compound	unit cell (experimental)
Ta4SiTe4 (orthorhombic)	c = 4.8 Å
Ba0.69Pb0.31(UO2)2V2O8(H2O)5 (francevillite, Pcan setting)	a = 10.48 Å, b = 8.45 Å, c = 16.64 Å
NdPb2BiS5	a = 19.16 Å, b = 23.91 Å, c = 4.11 Å
HoH2 (fcc)	a = 5.17 Å
Er0.6Y0.4Al3(BO3)4 (R32, huntite type)	a = 9.26 Å, c = 7.18 Å
K7MnV13O38(H2O)18 (I4/mmm)	a = 11.37 Å, c = 19.64 Å
V2O5 (powder, high-pressure polymorph, recovered to ambient pressure)	a = 7.18 Å, b = 3.59 Å, c = 6.3 Å
Rh3Ti (Pm-3m, L1_2)	a = 3.82 Å
(PbS)1.12VS2 (monoclinic misfit layer, PbS sublattice)	c = 23.94 Å
Cr3B7O13I (F-43c, cubic boracite)	a = 12.21 Å
Ti0.7V0.3C0.4 (fcc)	a = 4.28 Å
Ce1.1208Fe4B4 (P42/n, commensurate superstructure cell, 298 K)	c = 129.04 Å